Hf (P63/mmc, hcp, 473 K) by measurement -> thermal conductivity 21.5 W/(m K)
W0.802Re0.198 (1173 K) by measurement -> thermal conductivity 75 W/(m K)